In the laboratory, LiF (Fm-3m, rocksalt) shows a Schottky defect formation energy of 2.4 eV. According to lab measurements, CsI (enthalpy per Schottky pair) has a Schottky defect formation energy of 1.9 eV. According to lab measurements, LiF (NaCl type) has a Schottky defect formation energy of 2.5 eV.